[lab-measured] MgCaAl2(PO4)2(OH)4(H2O)7 (angastonite, triclinic, 298 K): unit cell = a = 13.303 Å, b = 27.02 Å, c = 6.107 Å
[lab-measured] UOs2 (Fd-3m, MgCu2 type): unit cell = a = 7.509 Å
[lab-measured] Se (β (red, monoclinic), 298 K): unit cell = a = 12.76 Å, b = 8.06 Å, c = 9.27 Å
[lab-measured] Co(NH3)6(SO4)I (Fm-3m, K2PtCl6 type): unit cell = a = 10.71 Å